[measured] CeTe: formation enthalpy = -336 kJ/mol
[measured] PdCl2 (298 K): formation enthalpy = -180 kJ/mol
[measured] KCN (298 K): formation enthalpy = -112 kJ/mol
[measured] FePO4 (298 K): formation enthalpy = -1300 kJ/mol
[measured] WO2 (298 K): formation enthalpy = -590 kJ/mol
[measured] Yb2O3 (298 K): formation enthalpy = -1820 kJ/mol
[measured] LiCl(H2O): formation enthalpy = -713 kJ/mol
[measured] K2PtCl4: formation enthalpy = -1060 kJ/mol
[measured] SmF2: formation enthalpy = -1160 kJ/mol
[measured] C (cubic (β)): formation enthalpy = 2 kJ/mol
[measured] As2Se3 (298.15 K): formation enthalpy = -103 kJ/mol
[measured] Na0.96Al0.96Si2.04O6(H2O) (analcime, 298 K): formation enthalpy = -3310 kJ/mol
[measured] Y(OH)3 (hexagonal): formation enthalpy = -1430 kJ/mol
[measured] CuF2 (298 K): formation enthalpy = -540 kJ/mol
[measured] Ag2SeO4 (298.15 K): formation enthalpy = -396 kJ/mol
[measured] ZnSiAs2: formation enthalpy = -93 kJ/mol
[measured] PtS2 (298 K): formation enthalpy = -117 kJ/mol
[measured] Mn2SiO4 (298 K): formation enthalpy = -1730 kJ/mol
[measured] Ge3N4: formation enthalpy = -63 kJ/mol
[measured] TlBr (Pm-3m, B2, 298.15 K): formation enthalpy = -173 kJ/mol
[measured] NH3OHCl (solid, 298 K): formation enthalpy = -310 kJ/mol
[measured] NH4CN (298 K): formation enthalpy = 0.42 kJ/mol
[measured] ZnSO4 (298 K): formation enthalpy = -980 kJ/mol
[measured] CaSO4(H2O)0.5 (298 K): formation enthalpy = -1570 kJ/mol
[measured] MgH2 (P42/mnm, rutile-type, from dissociation enthalpy, standard pressure): formation enthalpy = -75 kJ/mol
[measured] CaHPO4 (298 K): formation enthalpy = -1810 kJ/mol
[measured] Mn(OH)2 (trigonal, 298 K): formation enthalpy = -702 kJ/mol
[measured] BaMoO4 (298 K): formation enthalpy = -1510 kJ/mol
[measured] ZrB2: formation enthalpy = -302 kJ/mol
[measured] MnF3 (298.15 K): formation enthalpy = -1070 kJ/mol
[measured] Ca3Fe2Si3O12 (andradite, 298 K): formation enthalpy = -5760 kJ/mol
[measured] Ca3P2 (relative to white phosphorus, 298 K): formation enthalpy = -506 kJ/mol